Measured properties

In the laboratory, SnO2 (P42/mnm, at 578 nm, cassiterite, 289 K) shows a birefringence of 0.0973.
According to lab measurements, KAlSi2O6 (at 589 nm, leucite) has a birefringence of 0.001.
In the laboratory, Be3Al2Si6O18 (beryl, natural aquamarine gemstone) shows a birefringence of 0.006.
In the laboratory, Cs2Mn(SO4)2(H2O)6 (at 589 nm, monoclinic Tutton's salt) shows a birefringence of 0.0079.
In the laboratory, Al2SiO5 (at 589 nm, sillimanite (fibrolite)) shows a birefringence of 0.02.
In the laboratory, NaNO3 (green light, optically negative) shows a birefringence of 0.25.
According to lab measurements, KAlSi3O8 (orthoclase, natural gem) has a birefringence of 0.005.
In the laboratory, K3Na(SO4)2 (glaserite) shows a birefringence of 0.006.
In the laboratory, Na2BeSi2O6 (chkalovite) shows a birefringence of 0.005.
In the laboratory, BiOCl (at 589 nm, bismoclite) shows a birefringence of 0.03.
In the laboratory, BaB2O4 (R3c, at 532 nm, β) shows a birefringence of 0.12.
According to lab measurements, Na6Ca2(AlSiO4)6(CO3)2(H2O)3 (at 589 nm, cancrinite) has a birefringence of 0.02.